| Compound | Bandgap (eV) |
|---|---|
| Mg2YVO6 | 2.9 |
| CaBi4Ti4O15 | 3.36 |